By experiment, one obtains for Li0.38Zn0.2Ni0.04Fe2.38O4 (ceramic, spinel) a Curie temperature of 573 °C. Measurements on Co38Ni30.4Fe7.6B18Si6 (amorphous) yield a Curie temperature of 319 °C. Measurements on CrTe yield a Curie temperature of 58 °C. Measurements on Sm0.9Zr0.1Fe10Si2 (I4/mmm, ThMn12 type, nominal composition) yield a Curie temperature of 322 °C.